formula, source, unit cell
"Ca2CuO2Br2 (I4/mmm, K2NiF4 type)", measured, "a = 3.88 Å, c = 17.26 Å"
Cr2Se3 (NiAs type), measured, a = 3.61 Å
BaAl2(CO3)2(OH)4(H2O) (dresserite), measured, "a = 9.27 Å, b = 16.83 Å, c = 5.63 Å"
"Li1.12Na0.05Mg6.52Si7.93O21.91F2.09 (proto-amphibole, orthorhombic)", measured, "a = 9.33 Å, b = 17.87 Å, c = 5.29 Å"
"Ca12Al14O33 (I-43d, mayenite)", measured, a = 11.99 Å
Ca2MgSi2O7 (åkermanite), measured, "a = 7.84 Å, c = 5.01 Å"
"La2Ni2O5 (slight oxygen excess, refined as LaNiO2.56)", measured, "a = 7.84 Å, b = 7.8 Å, c = 7.47 Å"
"Mn11Si19 (P-4n2, 298 K)", measured, c = 48.14 Å